- FeO(OH) (α, 298 K): magnetic order (measured) antiferromagnetic
- LaMnO3 (perovskite, canted): magnetic order (measured) antiferromagnetic